{"formula": "TbFe10Cr2 (I4/mmm, ThMn12 type)", "source": "lab-measured", "unit cell": "a = 8.44 Å, c = 4.75 Å"}
{"formula": "NpBe13 (Fm-3c, NaZn13 type)", "source": "lab-measured", "unit cell": "a = 10.23 Å"}
{"formula": "Ar (fcc)", "source": "lab-measured", "unit cell": "a = 5.32 Å"}
{"formula": "V6Ni16Si7 (Fm-3m, G phase, Mg6Mn23 type)", "source": "lab-measured", "unit cell": "a = 11.13 Å"}
{"formula": "La0.65Pb0.35MnO3 (Pm-3m, film, cubic perovskite, out-of-plane, from (200) peak, 1000 Å film on LaAlO3)", "source": "lab-measured", "unit cell": "a = 3.87 Å"}
{"formula": "Ca3Li0.275Nb1.775Ga2.95O12 (Ia-3d, garnet)", "source": "lab-measured", "unit cell": "a = 12.54 Å"}
{"formula": "(Cu0.5C0.5)Ba2Ca2Cu3O9 (P4/mmm)", "source": "lab-measured", "unit cell": "a = 3.86 Å, c = 14.77 Å"}
{"formula": "K2NbO3F (I4/mmm, K2NiF4 type)", "source": "lab-measured", "unit cell": "a = 3.96 Å, c = 13.67 Å"}
{"formula": "Pr2O3 (P-3m1, A-type hexagonal, along c)", "source": "lab-measured", "unit cell": "c = 6 Å"}
{"formula": "DyNi0.6Ga1.4 (KHg2 type)", "source": "lab-measured", "unit cell": "a = 6.98 Å, b = 4.32 Å, c = 7.47 Å"}
{"formula": "YMnO3 (hexagonal, 298 K)", "source": "lab-measured", "unit cell": "a = 6.13 Å, c = 11.51 Å"}
{"formula": "LiZnNbO4 (tetragonally distorted spinel)", "source": "lab-measured", "unit cell": "a = 8.6 Å, c = 8.4 Å"}